Experimental results

Task: give the experimental result for Ca10(PO4)6CO3 (A-type carbonate apatite).
Answer: unit cell a = 9.56 Å, c = 6.86 Å